Task: give the experimental result for KCl (300 K).
Answer: thermal conductivity 0.0657 W/(cm K)

Q: What thermal conductivity has been measured for Bi2Te3 (doped, resistivity 0.0010 ohm cm)?
A: 0.02 W/(cm K).

Q: What thermal conductivity has been measured for Mg0.99Ni0.01O (ceramic, solid solution, corrected to zero porosity, 895.2 K)?
A: 0.102 W/(cm K).

Q: What thermal conductivity has been measured for Pt (2000 K)?
A: 0.974 W/(cm K).

Q: What thermal conductivity has been measured for CuAlTe2 (I-42d, chalcopyrite)?
A: 0.032 W/(cm K).

Q: What thermal conductivity has been measured for H2O (P63/mmc, ice Ih, 223 K)?
A: 0.028 W/(cm K).

Task: give the experimental result for Cd (hexagonal).
Answer: thermal conductivity 0.92 W/(cm K)

Task: give the experimental result for Al2SiO4F2 (topaz, natural colorless topaz, some OH may replace F, along a, 785.2 K).
Answer: thermal conductivity 0.0632 W/(cm K)

Q: What thermal conductivity has been measured for Te (hexagonal, along c, 298 K)?
A: 0.0338 W/(cm K).

Q: What thermal conductivity has been measured for Al2O3 (sapphire, approximate, near the low-temperature peak, 30 K)?
A: 200 W/(cm K).

Task: give the experimental result for Au (Fm-3m, fcc, 273 K).
Answer: thermal conductivity 3.09 W/(cm K)

Q: What thermal conductivity has been measured for Cu (solid near melting point)?
A: 3.3 W/(cm K).

Task: give the experimental result for Si (high purity, 600 K).
Answer: thermal conductivity 0.64 W/(cm K)

Task: give the experimental result for ZnSO4(H2O)7 (doped with 1.0 wt% FeSO4.7H2O, first cooling run, 7.05 K).
Answer: thermal conductivity 0.25 W/(cm K)

Task: give the experimental result for Al2O3 (ceramic, 99.5% alumina substrate).
Answer: thermal conductivity 0.3 W/(cm K)

Task: give the experimental result for GaAs (n-type, lightly doped).
Answer: thermal conductivity 0.5 W/(cm K)

Q: What thermal conductivity has been measured for VC (298 to 898 K)?
A: 0.246 W/(cm K).

Task: give the experimental result for TaN (1837.1 K).
Answer: thermal conductivity 0.243 W/(cm K)

Q: What thermal conductivity has been measured for SiC (polycrystal, sublimed, coarse grained, 298 K)?
A: 1.1 W/(cm K).

Task: give the experimental result for B4NH (amorphous, film, LPCVD film, approximate composition).
Answer: thermal conductivity 0.012 W/(cm K)

Task: give the experimental result for Bi2(SnO3)3 (ceramic, sample density 7.64 g/cm3, 319.1 K).
Answer: thermal conductivity 0.0258 W/(cm K)

Q: What thermal conductivity has been measured for SrF2 (polycrystal, cast)?
A: 0.074 W/(cm K).

Q: What thermal conductivity has been measured for C (Fd-3m, diamond, type IIb, 150 K)?
A: 32.6 W/(cm K).

Task: give the experimental result for GaAs (298 K).
Answer: thermal conductivity 0.5 W/(cm K)